Measured properties

Task: give the experimental result for SnO2.
Answer: melting point 1900 °C

Q: What melting point has been measured for Cu2SnS3?
A: 845 °C.